Values from experiment

| formula | activation energy of diffusion [eV], experimental |
|---|---|
| W (Im-3m, bcc, for W) | 6.1 |
| Au (fcc, dilute limit, for H) | 0.22 |
| Si0.5Ge0.5 (film, relaxed, for As, 1023 to 1293 K) | 3.5 |
| Si (polycrystal, bulk (in-grain) diffusion in polysilicon, furnace anneal, for Sb, 1323 to 1423 K) | 3.9 |
| Fe (γ (austenite), for C) | 1.5 |
| Ge (pure, compiled from three investigations, for Ge) | 3 |
| Cu (fcc, dilute limit, for T) | 0.38 |
| Be (P63/mmc, hcp, for Be, along c, 833 to 1321 K) | 1.7 |
| Fe (fcc, for C) | 1.4 |
| Fe (bcc, for Fe) | 2.6 |
| Cu (dilute, for Co, 973 to 1348 K) | 2.4 |
| Si (extrinsic, As surface concentration above 1e20 cm-3, for As, 973 to 1373 K) | 4.5 |
| NiO (lattice diffusion, for O) | 5.6 |
| Ge (for Si, 823 to 1173 K) | 3.3 |
| Si (low impurity concentration, for H, along [111]) | 0.48 |
| Pb0.913In0.087 (for In) | 0.9 |